Measurements on KBr yield a linear thermal expansion coefficient of 40.5 10⁻⁶/K. By experiment, one obtains for Ru (polycrystal, 896 K) a linear thermal expansion coefficient of 8 10⁻⁶/K. By experiment, one obtains for Li (300 K) a linear thermal expansion coefficient of 47.1 10⁻⁶/K. By experiment, one obtains for Pt (mean from 0 C to an upper temperature of 600-1000 C) a linear thermal expansion coefficient of 11.3 10⁻⁶/K. Measurements on Ge (273 to 373 K) yield a linear thermal expansion coefficient of 5.19 10⁻⁶/K. Measurements on Si (diamond, 298 K) yield a linear thermal expansion coefficient of 2.6 10⁻⁶/K. By experiment, one obtains for Mo (fibre) a linear thermal expansion coefficient of 4.9 10⁻⁶/K. Measurements on ZrW2O8 (orthorhombic, approximate, above 350 K, along a) yield a linear thermal expansion coefficient of 11.5 10⁻⁶/K. By experiment, one obtains for Si3N4 (ceramic, 500 K) a linear thermal expansion coefficient of 2.7 10⁻⁶/K. By experiment, one obtains for TaC (ceramic, hot pressed) a linear thermal expansion coefficient of 6.5 10⁻⁶/K. Measurements on Nb0.019Ta0.981 (provisional smoothed values, annealed, 2400 K) yield a linear thermal expansion coefficient of 8.8 10⁻⁶/K. By experiment, one obtains for BaTiO3 (along c, 277 to 293 K) a linear thermal expansion coefficient of 6.2 10⁻⁶/K.